Laboratory data

compound, source, unit cell
"NaCl (Fm-3m, rock salt, native rock salt, trace KCl)", experimental, a = 5.628 Å
Ga2Mg (Ga2Mg type), experimental, "a = 6.8 Å, b = 16.34 Å, c = 4.11 Å"
Gd2Co2Ga (Mo2NiB2 type), experimental, "a = 5.477 Å, b = 8.483 Å, c = 4.143 Å"
"PbLi (bcc, 629 K)", experimental, a = 3.587 Å